## Tl2S (298.15 K)
Measured results
heat capacity: 80.3 J/(mol K)

## CaO
Measured results
heat capacity: 41.74 J/(mol K)

## Na4SiO4 (298 K)
Measured results
heat capacity: 184.2 J/(mol K)

## U (orthorhombic, 298 K)
Measured results
heat capacity: 27.7 J/(mol K)

## TaC0.88 (ordered carbon vacancies, 300 K)
Measured results
heat capacity: 35.92 J/(mol K)

## CoCl2 (298 K)
Measured results
heat capacity: 78.66 J/(mol K)

## B (listed as c_v, 293 K)
Measured results
heat capacity: 11.32 J/(mol K)

## Si3N4 (β)
Measured results
heat capacity: 93.8 J/(mol K)

## CeC2 (I4/mmm, C11, 298.15 K)
Measured results
heat capacity: 61.01 J/(mol K)

## Al2O3 (R-3c, corundum, 298 K)
Measured results
heat capacity: 78.7 J/(mol K)

## Se (295 to 335 K)
Measured results
heat capacity: 25.6 J/(mol K)

## AuSn (298 K)
Measured results
heat capacity: 50.5 J/(mol K)

## SrUO4 (α, 298.15 K)
Measured results
heat capacity: 130.62 J/(mol K)

## KCl (287.3 K)
Measured results
heat capacity: 51.62 J/(mol K)

## NaCl (298 K)
Measured results
heat capacity: 49.69 J/(mol K)

## Cs (298 K)
Measured results
heat capacity: 31.17 J/(mol K)